Experimental results

FeOOH (Pnma, powder, goethite, average of distribution, paramagnetic state, for Fe, 400 K) by measurement -> quadrupole splitting 0.49 mm/s
FeTe2 (crystallised within annealed Ga-Te-Fe alloy, for Fe, 298 K) by measurement -> quadrupole splitting 0.48 mm/s
Ga19.6Te78.4Fe2 (amorphous, rapidly quenched, for Fe) by measurement -> quadrupole splitting 0.35 mm/s
Fe(PO2F2)3 (for Fe, 178 K) by measurement -> quadrupole splitting 0.35 mm/s